Measured properties

compound, source, monoclinic angle β [°]
Na2Cu(CO3)2(H2O)3 (chalconatronite), lab-measured, 91.3
"NdPO4 (monazite, P21/n setting)", lab-measured, 103.61
Tl4GeS4 (monoclinic), lab-measured, 111
"FeAsS (arsenopyrite, natural crystal, slightly As-rich)", lab-measured, 112.09
Ba2Zn(P3O9)2(H2O)10, lab-measured, 100.93
Cs2ZnGe3S8, lab-measured, 97.706
Pb9Sb10S23ClO0.5 (pillaite), lab-measured, 99.76
Sc2Dy3S7 (monoclinic Y5S7 type), lab-measured, 104.8
Fe6(PO4)4(OH)5(H2O)6 (beraunite), lab-measured, 93.34
PdPb (monoclinic), lab-measured, 71
"Pb14As3.20Sb2.80S23 (jordanite, monoclinic)", lab-measured, 117.98
NaFe(SO4)2 (eldfellite), lab-measured, 92.1
"Ca2SiO4 (powder, β)", lab-measured, 94.62
XeF3(SbF6) (monoclinic), lab-measured, 103.1
AgO (298 K), lab-measured, 107.5
CdZn2(PO4)2 (graftonite), lab-measured, 98.8
MgCO3(H2O)3 (monoclinic), lab-measured, 90.4
Se2.9S5.1 (γ-sulphur type), lab-measured, 124.3
Ag2(UO2)(SeO3)2 (P21/n setting), lab-measured, 96.796
Gd2(WO4)3, lab-measured, 109.62
Sb2O4 (β (monoclinic)), lab-measured, 104.58
CdCoF5 (CaCrF5 type), lab-measured, 115.27
Ca3Si2O7 (rankinite), lab-measured, 120
CdBiS2Br (monoclinic), lab-measured, 91.07